Laboratory data

BiCoO3 (P4mm, perovskite, tetragonal cell, stated for above the Néel temperature) by measurement -> unit cell c = 4.72 Å
Cu3AsS4 (enargite) by measurement -> unit cell a = 7.41 Å, b = 6.44 Å, c = 6.16 Å
Na3Mn4.7Te6 (P-3m1, defective La2O3 type) by measurement -> unit cell a = 4.5 Å, c = 7.64 Å
Na5Co3F14 (powder, chiolite type, tetragonal, 298 K) by measurement -> unit cell a = 7.3 Å, c = 10.21 Å
SmGeAl (I41/amd, α-ThSi2 type) by measurement -> unit cell a = 4.19 Å, c = 14.52 Å
AgLa3GeS7 (hexagonal) by measurement -> unit cell c = 5.84 Å
MgGa2O4 (Fd-3m, H1_1 (spinel type)) by measurement -> unit cell a = 8.3 Å
ErCu2Si2 (I4/mmm, powder, ThCr2Si2 type, 300 K) by measurement -> unit cell a = 3.94 Å, c = 9.98 Å